Experimental results

By experiment, one obtains for MgCe6Si2S14 (hexagonal, X-ray density) a density of 4.363 g/cm³.
By experiment, one obtains for MgMn4(Fe0.5Al0.5)4Zn4(PO4)8(OH)4(H2O)20 (ferraioloite, calculated from X-ray cell, 298 K) a density of 2.59 g/cm³.
Measurements on PmBr3 (orthorhombic) yield a density of 5.38 g/cm³.
Measurements on Fe2O3 (hematite, specific gravity) yield a density of 5 g/cm³.
Measurements on FeSi2 (P4/mmm, α) yield a density of 4.99 g/cm³.
Measurements on Al2(PO4)(OH)3(H2O) (senegalite, orthorhombic) yield a density of 2.552 g/cm³.
Measurements on CO2 (solid, 193 K) yield a density of 1.565 g/cm³.
By experiment, one obtains for Fe3O4 (Fd-3m, spinel, 298 K) a density of 5.19 g/cm³.
By experiment, one obtains for CdI2 (hexagonal, 298 K) a density of 5.64 g/cm³.
Measurements on Al6(BO3)5F3 (jeremejevite) yield a density of 3.3 g/cm³.
By experiment, one obtains for CaAl2Si2O8 (anorthite) a density of 2.7 g/cm³.
Measurements on Fe (Im-3m, bcc, theoretical (X-ray) density) yield a density of 7.874 g/cm³.
By experiment, one obtains for RbCuZnS2 (tetragonal, calculated from X-ray cell) a density of 4.34 g/cm³.
Measurements on Nb2O5 (P (η), tetragonal) yield a density of 4.54 g/cm³.
By experiment, one obtains for ZrSi (Pnma) a density of 5.6 g/cm³.
By experiment, one obtains for MnB (orthorhombic, theoretical density) a density of 6.36 g/cm³.
Measurements on Pb0.5Mo3Se4 (rhombohedral, directly measured density) yield a density of 7.42 g/cm³.
Measurements on Hf2SnC yield a density of 11.8 g/cm³.
By experiment, one obtains for Ru2P a density of 9.855 g/cm³.
Measurements on YbAl3 yield a density of 5.683 g/cm³.
By experiment, one obtains for Cu(AlS2)(GeS2)4 (monoclinic, calculated from lattice parameters, 150 K) a density of 3.044 g/cm³.
By experiment, one obtains for Cu3(SO3)2(H2O)2 a density of 3.57 g/cm³.
Measurements on Cr23C6 yield a density of 6.97 g/cm³.
Measurements on LiBi yield a density of 7.43 g/cm³.
By experiment, one obtains for Cu (theoretical (fully dense) density, 293 K) a density of 8.932 g/cm³.
Measurements on SrBr2(H2O)6 (hexagonal) yield a density of 2.35 g/cm³.
By experiment, one obtains for Cu5GdS4 (hexagonal) a density of 5.2 g/cm³.
Measurements on SrSO4 (specific gravity relative to water) yield a density of 3.925 g/cm³.
Measurements on Zn2AsO4(OH)(H2O) (legrandite) yield a density of 4.01 g/cm³.
Measurements on Zn(OH)2 (ε (wulfingite)) yield a density of 3.03 g/cm³.
Measurements on AlPO4 (hexagonal, 298 K) yield a density of 2.59 g/cm³.
Measurements on KMgF3 yield a density of 3.2 g/cm³.